When Ti1.43S2 (4-layer hexagonal) is measured, the unit cell is a = 3.42 Å, c = 11.44 Å.

When KPF6 (β, 243 K) is measured, the unit cell is a = 7.1 Å, c = 7.79 Å.

When As2PbS4 (monoclinic) is measured, the unit cell is a = 58.498 Å, b = 7.81 Å, c = 83.47 Å.

When Fe4W2C (cubic fcc) is measured, the unit cell is a = 11.04 Å.

When Cu (Fm-3m, fcc) is measured, the unit cell is a = 3.617 Å.

Researchers measured K2Ba(NO2)4 (β, orthorhombic, 298 K) and found that its unit cell is a = 6.604 Å, b = 11.427 Å, c = 6.161 Å.

Researchers measured Sr(Rh0.5Sb0.5)O3 (orthorhombic perovskite) and found that its unit cell is a = 5.77 Å, b = 5.55 Å, c = 7.99 Å.

When BaF2 (host lattice for dilute Eu2+ doping) is measured, the unit cell is a = 6.2 Å.

Researchers measured LaBe1.65Al2.35 (I4/mmm, BaAl4 type) and found that its unit cell is a = 4.2 Å, c = 10.71 Å.

When Hg2Ni2F6O (Fd-3m, pyrochlore) is measured, the unit cell is a = 10.326 Å.

Researchers measured KH2PO4 (I-42d, H2_2 (KH2PO4 type), phase stable above -151 C) and found that its unit cell is a = 7.43 Å, c = 6.94 Å.

When Nb3Al2N (P4132, filled β-Mn type) is measured, the unit cell is a = 7.034 Å.

When Gd6Br7C2 is measured, the unit cell is a = 20.748 Å, b = 3.819 Å, c = 11.885 Å.

Researchers measured MgMn2O4 (tetragonally distorted spinel) and found that its unit cell is c = 9.28 Å.

When SnI4(S8)2 (orthorhombic) is measured, the unit cell is a = 20.885 Å.

Researchers measured La0.6Ba0.4MnO3 (R-3c, powder, rhombohedral perovskite) and found that its unit cell is a = 5.532 Å, c = 13.53 Å.

When Co (Fm-3m, fcc, high-temperature phase) is measured, the unit cell is a = 3.544 Å.

When Sm3Ba5Cu8O18 is measured, the unit cell is a = 3.899 Å, b = 3.852 Å.

When Zr3Zn2 is measured, the unit cell is a = 7.633 Å, c = 6.965 Å.

Researchers measured Cu2FeSiS4 (orthorhombic) and found that its unit cell is b = 6.43 Å.

When Pu2Si3 (P6/mmm, pseudo-AlB2 type, silicon vacancies on AlB2-type lattice) is measured, the unit cell is a = 3.876 Å, c = 4.09 Å.

Researchers measured Zr (Im-3m, β (bcc), phase stable above 862 °C) and found that its unit cell is a = 3.61 Å.

When Sr2.71La0.29Sn0.77Bi2.23Se8 (orthorhombic) is measured, the unit cell is a = 13.047 Å, b = 4.262 Å, c = 29.22 Å.

Researchers measured EuSi2 and found that its unit cell is a = 4.29 Å.